Reported measurements

SmVO3 (orthorhombic, canted) | lab-measured | magnetic order antiferromagnetic
DyMnO3 (orthorhombic) | lab-measured | magnetic order antiferromagnetic
PrMnO3 (A-type) | lab-measured | magnetic order antiferromagnetic
BaFe12O19 (M-type hexagonal) | lab-measured | magnetic order ferrimagnetic